The band gap of UCoGe is 0 eV, as it is metallic. The band gap in Mg2Ge amounts to around 0.54 eV. MoGe2 is a metal, with no band gap. GeSnS3 possesses a band gap of approximately 2.23 eV.